Experimental results

| compound | Néel temperature [K], experimental |
|---|---|
| Dy3Al5O12 (Ia-3d) | 2.5 |
| SmFeAsO0.9F0.1 (P4/nmm, powder, ZrCuAsSi type, approximate, not superconducting) | 40 |
| FeOOH (Cmcm, γ (lepidocrocite)) | 53 |
| Ce4Pt12Sn25 (zero field) | 0.19 |
| Sr2MnSbO6 (approximate) | 10 |
| CrAs0.7Sb0.3 | 350 |
| Mn1.88Ga0.12O3 (upper transition) | 55 |
| (NH4)2IrCl6 | 2.15 |